Experimental results

As measured, Fe2O3 (maghemite (γ), cubic inverse spinel with vacancies) is found to have a unit cell of a = 8.35 Å.
As measured, Ni4B3 (orthorhombic) is found to have a unit cell of a = 11.96 Å, b = 2.98 Å, c = 6.57 Å.
As measured, In0.72Ga0.28As0.62P0.38 (F-43m, zinc blende, on InP) is found to have a unit cell of a = 5.87 Å.
As measured, CuSe (P63/mmc, B18) is found to have a unit cell of a = 3.98 Å, c = 17.24 Å.
Bi2Ca2Sr2Cu3O10 (I4/mmm, pseudo-tetragonal cell) was studied experimentally, and its unit cell equals c = 37.1 Å.
Y4Si3S12 (trigonal) was studied experimentally, and its unit cell equals a = 18.78 Å, c = 7.69 Å.
As measured, HfC (Fm-3m, NaCl type) is found to have a unit cell of a = 4.65 Å.
As measured, CrS (trigonal) is found to have a unit cell of a = 3.48 Å, c = 5.82 Å.
As measured, Nb3Ge (Pm-3n, film, A15) is found to have a unit cell of a = 5.14 Å.
As measured, ZnFe2O4 (Fd-3m, spinel) is found to have a unit cell of a = 8.44 Å.
TaC (face-centred cubic) was studied experimentally, and its unit cell equals a = 4.45 Å.
Mo3Al8 (mC22) was studied experimentally, and its unit cell equals a = 9.21 Å, b = 3.64 Å, c = 10.06 Å.
As measured, VC0.47 (β-V2C, hcp (L'3), vanadium-rich phase limit) is found to have a unit cell of a = 2.89 Å, c = 4.57 Å.
Rb4C60 (powder, bct, single-phase sample) was studied experimentally, and its unit cell equals a = 11.96 Å, c = 11.02 Å.
As measured, LiAlO2 (β, orthorhombic) is found to have a unit cell of a = 5.28 Å, b = 6.3 Å, c = 4.9 Å.
As measured, V6C5 (P3112) is found to have a unit cell of a = 5.09 Å, c = 14.4 Å.
LiB(CN)4 (cubic) was studied experimentally, and its unit cell equals a = 5.48 Å.
LaN (Fm-3m, NaCl type) was studied experimentally, and its unit cell equals a = 5.29 Å.
CaO2 (C11 type) was studied experimentally, and its unit cell equals a = 3.55 Å, c = 5.92 Å.
As measured, NbN (Fm-3m, rocksalt) is found to have a unit cell of a = 4.39 Å.
Sr(Fe0.5Sb0.5)O3 ((NH4)3FeF6 type) was studied experimentally, and its unit cell equals a = 7.92 Å.
Pb0.76Hg0.24 (Fm-3m, A1, solid solution limit) was studied experimentally, and its unit cell equals a = 4.86 Å.
As measured, Yb (Fm-3m, fcc, 298 K) is found to have a unit cell of a = 5.46 Å.
As measured, Y2MgSe4 (Fd-3m, spinel) is found to have a unit cell of a = 11.57 Å.